Values from experiment

According to lab measurements, BN (P63mc, wurtzite, along c, 300 K) has a linear thermal expansion coefficient of 2.6 10⁻⁶/K.
According to lab measurements, Co (273 to 373 K) has a linear thermal expansion coefficient of 12 10⁻⁶/K.
In the laboratory, NbO2 (I41/a, low-temperature tetragonal (distorted rutile), c axis of pseudorutile subcell, along c, 373 K) shows a linear thermal expansion coefficient of 9.3 10⁻⁶/K.
In the laboratory, SiC (polycrystal, β, CVD, predominantly β, 0.1% porosity, 298 to 1523 K) shows a linear thermal expansion coefficient of 4.78 10⁻⁶/K.
In the laboratory, Cr2O3 (298 to 1473 K) shows a linear thermal expansion coefficient of 8.7 10⁻⁶/K.
In the laboratory, Al2O3 (R-3c, α, rhombohedral, along a) shows a linear thermal expansion coefficient of 7.5 10⁻⁶/K.
According to lab measurements, CuGaSe2 (along c, 300 to 670 K) has a linear thermal expansion coefficient of 5.2 10⁻⁶/K.
According to lab measurements, Al2O3 (corundum, average over directions) has a linear thermal expansion coefficient of 8.8 10⁻⁶/K.
According to lab measurements, CsI has a linear thermal expansion coefficient of 48.3 10⁻⁶/K.
According to lab measurements, Fe (rounded to one significant figure) has a linear thermal expansion coefficient of 10 10⁻⁶/K.
According to lab measurements, Mg2SiO4 (forsterite, along c, 300 K) has a linear thermal expansion coefficient of 10 10⁻⁶/K.
In the laboratory, Si (773 K) shows a linear thermal expansion coefficient of 4 10⁻⁶/K.
In the laboratory, NaCl (288 to 343 K) shows a linear thermal expansion coefficient of 40.5 10⁻⁶/K.
According to lab measurements, Pt0.798Ir0.202 (20 wt% Ir, 83 to 273 K) has a linear thermal expansion coefficient of 7.5 10⁻⁶/K.
In the laboratory, SiO2 (β2 tridymite, mean from 25 C, spans phase transitions, 298 to 773 K) shows a linear thermal expansion coefficient of 19.35 10⁻⁶/K.
According to lab measurements, Nb4AlC3 (polycrystal, 413 MAX phase) has a linear thermal expansion coefficient of 6.7 10⁻⁶/K.
According to lab measurements, Al4SiC4 has a linear thermal expansion coefficient of 6.2 10⁻⁶/K.
According to lab measurements, MgFeTaO5 (pseudobrookite, Cmcm setting, along b, 293 to 793 K) has a linear thermal expansion coefficient of 7.8 10⁻⁶/K.
In the laboratory, Mg2Al4Si5O18 (ceramic, cordierite) shows a linear thermal expansion coefficient of 3 10⁻⁶/K.
In the laboratory, Tl (approximate, 298 K) shows a linear thermal expansion coefficient of 28 10⁻⁶/K.
In the laboratory, LaTe (293 to 573 K) shows a linear thermal expansion coefficient of 18 10⁻⁶/K.
According to lab measurements, Hf (hexagonal, 293 to 373 K) has a linear thermal expansion coefficient of 6.6 10⁻⁶/K.
In the laboratory, SiC (P63mc, 6H, 293 K) shows a linear thermal expansion coefficient of 3.29 10⁻⁶/K.
In the laboratory, Li2Al2Si3O10 (polycrystal, 293 to 1073 K) shows a linear thermal expansion coefficient of -1.1 10⁻⁶/K.